In the laboratory, Na7Al5Si7O24(CO3)(H2O)3 (P63mc, cancrisilite, calculated from X-ray cell) shows a density of 2.4 g/cm³.
In the laboratory, Se (grey, hexagonal) shows a density of 4.8 g/cm³.
In the laboratory, Zn4(OH)2Si2O7(H2O) (hemimorphite) shows a density of 3.4 g/cm³.
In the laboratory, Au (gold, cubic) shows a density of 19 g/cm³.
According to lab measurements, GaP (cubic, 300 K) has a density of 4.1 g/cm³.
According to lab measurements, LiAs (P21/c, monoclinic) has a density of 3.8 g/cm³.
In the laboratory, Mg2Si2O6 (enstatite) shows a density of 3.2 g/cm³.
According to lab measurements, KCl (sylvite, specific gravity of mineral) has a density of 2 g/cm³.
According to lab measurements, LiNH2 (I-4, tetragonal) has a density of 1.2 g/cm³.
According to lab measurements, Se (hexagonal, 293 K) has a density of 4.8 g/cm³.
In the laboratory, Gd3Ga5O12 (Ia-3d, garnet, specific gravity) shows a density of 7 g/cm³.
According to lab measurements, U (α, 922 K) has a density of 18 g/cm³.